| Crystal | Band gap (eV) |
|---|---|
| aluminum trifluoride | 11.0 |
| aluminum arsenide (AlAs) | 2.16 |
| Zr3Al | 0 |
| Al0.2Ga0.8Sb | 0.94 |